Measured properties

By experiment, one obtains for Dy (ideal, residual resistivity subtracted, 273 K) a resistivity of 87.5 μΩ cm.

Measurements on Cu (300 K) yield a resistivity of 1.678 μΩ cm.

By experiment, one obtains for Ta0.98O0.02 (oxygen in solution in Ta, from smoothed data, 273 K) a resistivity of 25.6 μΩ cm.

By experiment, one obtains for Fe (99.98% pure, 80.65 K) a resistivity of 0.844 μΩ cm.

By experiment, one obtains for Tb (hcp, 298 K) a resistivity of 114 μΩ cm.

By experiment, one obtains for Ni (333.15 K) a resistivity of 8.73 μΩ cm.

Measurements on Pt0.9493Ir0.0507 (298 K) yield a resistivity of 18.23 μΩ cm.

By experiment, one obtains for FeCo (298 K) a resistivity of 7 μΩ cm.

By experiment, one obtains for Pd80Si20 (amorphous, metallic glass) a resistivity of 102 μΩ cm.

By experiment, one obtains for ZrC (1273 K) a resistivity of 137 μΩ cm.

By experiment, one obtains for Na (Im-3m, bcc (A2), 273 K) a resistivity of 4.28 μΩ cm.

By experiment, one obtains for CrSi (B20) a resistivity of 143 μΩ cm.

By experiment, one obtains for SrRuO3 (film, high-quality film, approximate, 298 K) a resistivity of 300 μΩ cm.

By experiment, one obtains for TiC0.72 (298 K) a resistivity of 120 μΩ cm.

By experiment, one obtains for W (conductivity, phonon-limited (ideal) part, 300 K) a resistivity of 5.29 μΩ cm.

By experiment, one obtains for Rh (Fm-3m, fcc, 293 K) a resistivity of 4.511 μΩ cm.

By experiment, one obtains for Bi (film, conductivity, thin film) a resistivity of 351 μΩ cm.

By experiment, one obtains for Ag0.983Pt0.017 (composition converted from weight percent) a resistivity of 3.5 μΩ cm.

By experiment, one obtains for Mg (293 K) a resistivity of 4.46 μΩ cm.

Measurements on TiC0.94 yield a resistivity of 178 μΩ cm.

Measurements on Os (293 K) yield a resistivity of 8.4 μΩ cm.

By experiment, one obtains for NbO (approximate, NbOx with x 0.98 to 1.02, 300 K) a resistivity of 20 μΩ cm.

Measurements on ZrN (film, 298 K) yield a resistivity of 12 μΩ cm.

By experiment, one obtains for Ag0.990Pd0.010 (293 K) a resistivity of 2.007 μΩ cm.

Measurements on Th (293 K) yield a resistivity of 14.2 μΩ cm.

By experiment, one obtains for V (293 K) a resistivity of 20 μΩ cm.

By experiment, one obtains for TaSi2 (298 K) a resistivity of 45.5 μΩ cm.

By experiment, one obtains for Mo (bulk value) a resistivity of 5.8 μΩ cm.

By experiment, one obtains for Sn (white tin, 293 K) a resistivity of 12.8 μΩ cm.

By experiment, one obtains for Cu0.938Pd0.062 (90 wt% Cu, 100 K) a resistivity of 5.69 μΩ cm.

By experiment, one obtains for Ce (293 K) a resistivity of 81 μΩ cm.

Measurements on ZrN (Fm-3m, NaCl type, 298 K) yield a resistivity of 13.6 μΩ cm.